Values from experiment

## Sc (close-packed hexagonal)
Experimental results
work function: 3.3 eV

## Ti5Si3
Experimental results
work function: 3.71 eV

## BaO (effective thermionic work function at T, 1050 K)
Experimental results
work function: 1.66 eV

## Ni ((110) face)
Experimental results
work function: 4.64 eV

## Mo (polycrystal, bcc)
Experimental results
work function: 4.4 eV

## Al2O3 (spacecraft surface material)
Experimental results
work function: 3.9 eV

## C
Experimental results
work function: 4.39 eV

## Cs
Experimental results
work function: 1.87 eV

## Rb (photoelectric, photocathode table)
Experimental results
work function: 2.1 eV

## Gd
Experimental results
work function: 3.07 eV

## Fe (film, unannealed film condensed at 80 K)
Experimental results
work function: 4.1 eV

## LaB6 (mean value over faces)
Experimental results
work function: 2.7 eV

## LaB6 (apparent (Richardson) work function)
Experimental results
work function: 2.66 eV

## ThO2 (effective work function, 1300 K)
Experimental results
work function: 3.06 eV

## RuO2
Experimental results
work function: 5.1 eV

## W ((110) face)
Experimental results
work function: 5.44 eV

## Pd2Si
Experimental results
work function: 5.1 eV

## W
Experimental results
work function: 4.54 eV

## AgBr (Fm-3m, NaCl type)
Experimental results
work function: 4.3 eV

## VC0.72 (approximate)
Experimental results
work function: 3.99 eV

## Cu2O
Experimental results
work function: 5.3 eV

## Ag (clean surface in vacuum, average value)
Experimental results
work function: 4.3 eV

## Re (polycrystal, Richardson plot value, fitted with A)
Experimental results
work function: 4.96 eV

## Cr (clean surface)
Experimental results
work function: 4.6 eV